Experimental results

| formula | isomer shift [mm/s], measured |
|---|---|
| YbSO4 (170Yb, against YbAl2, for Yb) | -0.34 |